CaFe2Si3O9 (at 589 nm, least principal value) by measurement -> refractive index 1.7
Ca7(PO4)2(SiO4)2 (at 589 nm, nagelschmidtite, greatest principal value) by measurement -> refractive index 1.6
Mg (at 546.1 nm) by measurement -> refractive index 0.57
UO2(OH)Cl(H2O) (at 589 nm, least principal value) by measurement -> refractive index 1.6
As2S3 (amorphous, at 3000 nm) by measurement -> refractive index 2.4
BaF2 (wavelength not stated; range 0.2-11 um) by measurement -> refractive index 1.5
ZnO (P63mc, at 589 nm, zincite, natural mineral, contains Mn, in the basal plane) by measurement -> refractive index 2
KH2PO4 (I-42d, at 632.8 nm, tetragonal, in the basal plane) by measurement -> refractive index 1.5
H2O (at 590 nm, hexagonal ice, along c) by measurement -> refractive index 1.3
Zn3(PO4)2(H2O)4 (at 589 nm, hopeite, middle principal value) by measurement -> refractive index 1.6
BaMgF4 (at 530 nm, greatest principal value) by measurement -> refractive index 1.5
W (at 220 nm, 298 K) by measurement -> refractive index 2.4
Ba2TiSi2O8 (at 589 nm, fresnoite, tetragonal, in the basal plane) by measurement -> refractive index 1.8
K2SiF6 (at 589 nm, 298 K) by measurement -> refractive index 1.3
HgCl2 (at 589 nm, higher of two listed values) by measurement -> refractive index 2
NiO (at 589 nm, cubic) by measurement -> refractive index 2.4
SrSO4 (celestite) by measurement -> refractive index 1.6
NaH2PO4(H2O)2 (at 589 nm, least principal value, 298 K) by measurement -> refractive index 1.4
Ga0.27In0.73P0.40As0.60 (F-43m, at 1300 nm, zincblende) by measurement -> refractive index 3.5
Mg(OH)2 (at 589 nm, hexagonal, in the basal plane, 298 K) by measurement -> refractive index 1.6
Al2O3 (ceramic, at 3000 nm, hot-pressed) by measurement -> refractive index 1.7
Al2O3 (R-3c, corundum (ruby), Cr-doped (ruby), along c) by measurement -> refractive index 1.8
YLiF4 (I41/a, at 1060 nm, tetragonal, in the basal plane) by measurement -> refractive index 1.5
CaSiO3 (amorphous, at 589 nm, glass) by measurement -> refractive index 1.6